Researchers measured CdGd2Te4 (I-43d, Th3P4 type) and found that its unit cell is a = 9.48 Å. When Al13Co4 (monoclinic) is measured, the unit cell is a = 15.2 Å, c = 12.3 Å. When NbC (fcc) is measured, the unit cell is a = 4.5 Å. When V1.94Cr0.06O3 (V2O3 doped with 3 at% Cr, 298 K) is measured, the unit cell is c = 13.92 Å. Researchers measured Al3Pb2F3(Te6F2O16) (tetragonal) and found that its unit cell is a = 8.763 Å, c = 11.235 Å. When CuBr (F-43m, sphalerite, 298 K) is measured, the unit cell is a = 5.691 Å. When Ni2PSn (T5, Ni2PSn type) is measured, the unit cell is c = 5.089 Å. When LiTa3O8 (H (high-temperature)) is measured, the unit cell is a = 16.718 Å, c = 8.931 Å.